Measurements on Gd82Rh18 (amorphous) yield a Curie temperature of 111 K.
Measurements on Ga0.8378Mn0.1622As (film, zincblende, as-grown 10 nm film on GaAs(001), nominal Mn content from XRD, includes Mn interstitials) yield a Curie temperature of 125 K.
Measurements on Ag0.5La0.5Fe12O19 yield a Curie temperature of 708 K.
Measurements on Gd3Fe5O12 (Ia-3d, garnet) yield a Curie temperature of 566 K.
By experiment, one obtains for Ni2MnGa (Heusler) a Curie temperature of 379 K.
By experiment, one obtains for GdRh2 a Curie temperature of 73 K.
By experiment, one obtains for La2Fe14B a Curie temperature of 516 K.
By experiment, one obtains for Dy2Fe14BH4.6 a Curie temperature of 638 K.
Measurements on Ga0.97Mn0.03As (film, annealed, 120 nm thick, approximate) yield a Curie temperature of 80 K.
Measurements on Rh2FeGe (L21 type, tetragonally distorted) yield a Curie temperature of 490 K.
Measurements on Mg0.5Zn0.5Fe2O4 (ceramic, spinel, combustion-synthesised, sintered at 900 C) yield a Curie temperature of 435 K.
Measurements on NiFe2O4 yield a Curie temperature of 860 K.
Measurements on TbN yield a Curie temperature of 39 K.
By experiment, one obtains for Dy3Al0.5Fe4.5O12 a Curie temperature of 490 K.
Measurements on Ni2Mn1.372Fe0.02In0.608 (L21 austenite, in 0.05 T, field cooling) yield a Curie temperature of 307 K.
By experiment, one obtains for Fe80Mn10Zr10 (amorphous) a Curie temperature of 195 K.
By experiment, one obtains for La0.6Bi0.4Mn0.6Ni0.4O3 (Pnma, polycrystal, orthorhombic perovskite, approximate, short-range ferromagnetism) a Curie temperature of 200 K.
Measurements on CrAlGe (TiSi2 type) yield a Curie temperature of 80 K.
Measurements on Mn1.5Sn (P63/mmc, Ni2In type) yield a Curie temperature of 269 K.
By experiment, one obtains for CuCr2Se4 a Curie temperature of 460 K.
By experiment, one obtains for Ni0.349Fe0.651 (36 wt% Ni permalloy) a Curie temperature of 503 K.
By experiment, one obtains for GdFe3 a Curie temperature of 725 K.
By experiment, one obtains for Fe75P16B6Al3 (amorphous) a Curie temperature of 630 K.
By experiment, one obtains for Gd3Fe1.5Al3.5O12 a Curie temperature of 30 K.